According to lab measurements, Tl2Ba2Ca2Cu3O10 (onset) has a superconducting temperature of 125 K. According to lab measurements, Y13Ba20Cu33O68 (Pmm2, maximum Tc, oxygen content 68-δ) has a superconducting temperature of 89 K. In the laboratory, HgBa2Ca2Cu3O8 (oxygen excess delta) shows a superconducting temperature of 131 K. According to lab measurements, BaTi2(Sb0.4Bi0.6)2O (onset) has a superconducting temperature of 4.5 K.